Another example is CoP3, with a band gap of 0.43 eV. For FeCo, the band gap is zero. CoLa3 is a metallic conductor, and has no band gap. CuCo2O4 has a 1.38 eV band gap.